Ca2Pb3(PO4)3Cl (P63/m, phosphohedyphane, apatite structure) was studied experimentally, and its unit cell equals a = 9.857 Å, c = 7.13 Å.

As measured, MnBe3 (cubic) is found to have a unit cell of a = 5.931 Å.